Researchers measured Yb0.89Fe4Sb12 (Im-3, filled skutterudite) and found that its Curie-Weiss temperature is 31.9 K.